Experimental results

- CuSe (hexagonal): formation enthalpy (measured) -40 kJ/mol
- Mg7Si8O22(OH)2 (Pnma, anthophyllite, 298 K): formation enthalpy (measured) -12100 kJ/mol
- ReO3: formation enthalpy (measured) -605 kJ/mol
- TiBr4: formation enthalpy (measured) -620 kJ/mol
- V5Si3 (tetragonal, 298 K): formation enthalpy (measured) -431 kJ/mol
- Ag2O3: formation enthalpy (measured) 34 kJ/mol
- TiF4 (298 K): formation enthalpy (measured) -1650 kJ/mol
- FeS2 (298 K): formation enthalpy (measured) -177 kJ/mol
- UB2 (hexagonal, 298 K): formation enthalpy (measured) -148 kJ/mol
- MgCN2: formation enthalpy (measured) -252 kJ/mol
- Ca3Al2(SiO4)0.84(OH)8.64 (hydrogarnet, 298 K): formation enthalpy (measured) -5850 kJ/mol
- Pb2SO5 (lanarkite, 298.15 K): formation enthalpy (measured) -1160 kJ/mol
- TiO2 (P42/mnm, rutile, 298.15 K): formation enthalpy (measured) -945 kJ/mol
- Ca3N2 (298 K): formation enthalpy (measured) -440 kJ/mol
- CrI3 (trigonal): formation enthalpy (measured) -205 kJ/mol
- HPO3 (298 K): formation enthalpy (measured) -948 kJ/mol
- SrH2 (298 K): formation enthalpy (measured) -176 kJ/mol
- USb2 (298 K): formation enthalpy (measured) -176 kJ/mol
- KOH (298 K): formation enthalpy (measured) -426 kJ/mol
- PtBr4 (298 K): formation enthalpy (measured) -173 kJ/mol
- CsI (298 K): formation enthalpy (measured) -337 kJ/mol
- FeCl3 (298 K): formation enthalpy (measured) -400 kJ/mol
- Ni3Si (298 K): formation enthalpy (measured) -149 kJ/mol
- BaBr2 (orthorhombic, 298 K): formation enthalpy (measured) -758 kJ/mol
- IrO2: formation enthalpy (measured) -242 kJ/mol
- MnS (298 K): formation enthalpy (measured) -213 kJ/mol
- W2C (298 K): formation enthalpy (measured) -26 kJ/mol
- FeTiO3 (R-3, ilmenite, 298.15 K): formation enthalpy (measured) -1230 kJ/mol
- Ag2O (298 K): formation enthalpy (measured) -30 kJ/mol
- AuCl (298 K): formation enthalpy (measured) -34 kJ/mol
- Na2C2 (298 K): formation enthalpy (measured) 17 kJ/mol
- Fe0.947O (wustite, 298.15 K): formation enthalpy (measured) -266 kJ/mol